- Li3BO3 (amorphous, mechanically milled glass, pressed pellet, total conductivity including grain boundaries, for Li): activation energy of ionic conduction (measured) 52 kJ/mol
- Ca0.15Zr0.85O1.85 (Fm-3m, ceramic, cubic fluorite, approximate value, calcia-stabilized zirconia, for O): activation energy of ionic conduction (measured) 130 kJ/mol